The bandgap of TeY is 0 eV, as it is metallic.

The bandgap of CuTlTe₂ is 0.9 eV.

Ruthenium ditelluride (RuTe₂) has a bandgap of 0.25 eV.

CuSeTe is a metal, with no bandgap.